compound, source, activation energy of diffusion [eV]
"NaCl (for Mn, 673 to 973 K)", experimental, 0.68